Laboratory data

formula	defect level below the conduction band (measured) [eV]
Si (double acceptor, Zn 2-/1- level, thermal ionization energy, for Zn)	0.51
Si (donor, low concentration, for Sb)	0.039
Si (for K)	0.073
Si (for dislocation)	0.6
Si (n-type, after pulse annealing, for E-centre)	0.42
GaN (for N interstitial)	1.2
Si (for Sc)	0.5
Ge (ion or proton implanted, tentative assignment, for divacancy)	0.29